Reported measurements

Measurements on InSb (near band-gap wavelength) yield a refractive index of 4.

By experiment, one obtains for CsI (at 1000 nm, cubic) a refractive index of 1.7576.